Measurements on Na4B10O17(H2O)5 (at 589 nm, nasinite, orthorhombic) yield a refractive index of 1.512. By experiment, one obtains for SiO2 (amorphous, at 230.21 nm, fused silica, 744 K) a refractive index of 1.5291. Measurements on NaNO3 (at 589 nm, in the basal plane) yield a refractive index of 1.59. Measurements on Au (at 200 nm, 298 K) yield a refractive index of 1.42. By experiment, one obtains for BaF2 (at 643.847 nm, 298 K) a refractive index of 1.473. By experiment, one obtains for Al2O3 (R-3c, at 587.6 nm, sapphire) a refractive index of 1.767. By experiment, one obtains for NaNO3 (at 589 nm, trigonal, greatest principal value) a refractive index of 1.587. Measurements on InSb (at 387.5 nm) yield a refractive index of 3.482. By experiment, one obtains for AgBr (at 670 nm) a refractive index of 2.23. Measurements on ZnF2(H2O)4 (at 589 nm, least principal value) yield a refractive index of 1.46. By experiment, one obtains for Ca2ZnSi2O7 (at 589 nm, hardystonite, along c) a refractive index of 1.657. By experiment, one obtains for TiO2 (I41/amd, at 589 nm, anatase, least principal value) a refractive index of 2.48. By experiment, one obtains for CaCuSiO4(H2O) (P21/c, at 589 nm, stringhamite, least principal value) a refractive index of 1.709. By experiment, one obtains for (NH4)2Cd(SO4)2(H2O)6 (at 589 nm, Tutton's salt, least principal value) a refractive index of 1.4847. By experiment, one obtains for WO3 (film, at 500 nm, effective index, CVD at 400 C on Si(111), as-deposited) a refractive index of 2.2. Measurements on InAs0.6P0.4 (at 25000 nm) yield a refractive index of 2.9.